SrYCrO4 (Pccn, canted antiferromagnet) | experimental | Néel temperature 170 K
BiFeO3 | experimental | Néel temperature 633 K
DyFe3(BO3)4 | experimental | Néel temperature 38 K
NpSb (Fm-3m, NaCl type) | experimental | Néel temperature 199 K
ErAs (approximate value) | experimental | Néel temperature 4.5 K
CoBr2(H2O)2 | experimental | Néel temperature 9.5 K
NiO (film, ultrathin, 10 monolayers on MgO) | experimental | Néel temperature 430 K
Gd3I3C (upper of two magnetic transitions) | experimental | Néel temperature 100 K
PrO2 (Fm-3m, fluorite, stoichiometric, prepared under oxygen pressure) | experimental | Néel temperature 14 K
MnF3 (C2/c, monoclinic) | experimental | Néel temperature 47 K
ErFeO3 | experimental | Néel temperature 641 K
DyOOH | experimental | Néel temperature 7.2 K